Experimental results

formula, source, superconducting temperature [K]
Sn0.5Eu0.5Mo6S8 (Chevrel phase), measured, 13
TlSrLaCuO5, measured, 40
"Bi2Sr2Ca2Cu3O10 (film, approximate, as-grown RF-sputtered film)", measured, 102
"La (α, hexagonal)", measured, 4.8
"Rh0.4Ta0.6 (P42/mnm, D8b)", measured, 2.4
"Nb3Sn (approximate, onset)", measured, 18
"HfNbTaTiZr (Im-3m, bcc)", measured, 6
Bi2Sr2Ca2Cu3O10 (oxygen content 10+delta), measured, 105